When GaSb (component I, for Fe, 773 to 923 K) is measured, the diffusion prefactor D0 is 0.05 cm²/s. Researchers measured Fe (α, low hydrogen concentration, for D) and found that its diffusion prefactor D0 is 0.000335 cm²/s. When Fe2O3 (hematite, for O, 1173 to 1523 K) is measured, the diffusion prefactor D0 is 2.04 cm²/s. When Nb (Im-3m, bcc, for N) is measured, the diffusion prefactor D0 is 0.02562 cm²/s. When Ag0.9544Sn0.0456 (polycrystal, for Ag, 973 to 1123 K) is measured, the diffusion prefactor D0 is 0.23 cm²/s. When Pb (fcc, 0.12 at% Ag, for Ag, 493 to 558 K) is measured, the diffusion prefactor D0 is 0.074 cm²/s. When Fe0.8142Ni0.1858 (polycrystal, γ, for Ni) is measured, the diffusion prefactor D0 is 0.409 cm²/s. When Si0.8Ge0.2 (unstrained, for Ge) is measured, the diffusion prefactor D0 is 6.6 cm²/s. Researchers measured Re (chemical diffusion, dilute C, for C, 1503 to 2003 K) and found that its diffusion prefactor D0 is 0.1 cm²/s. Researchers measured Au (for Au) and found that its diffusion prefactor D0 is 0.09 cm²/s. Researchers measured Zr (polycrystal, α, very low N content, for N, 773 to 973 K) and found that its diffusion prefactor D0 is 0.56 cm²/s. When MgO (for Mg, 1373 to 2023 K) is measured, the diffusion prefactor D0 is 1.2e-05 cm²/s.